Laboratory data

Q: What unit cell has been measured for PaO (face-centred cubic)?
A: a = 4.961 Å.

Q: What unit cell has been measured for Na3Mg4AlSi8O22(OH)2 (eckermannite, 298 K)?
A: a = 9.76 Å, b = 17.89 Å, c = 5.28 Å.

Q: What unit cell has been measured for MgO (face-centred cubic)?
A: a = 4.203 Å.

Q: What unit cell has been measured for NiSb (P63/mmc, NiAs type)?
A: a = 3.93 Å, c = 5.12 Å.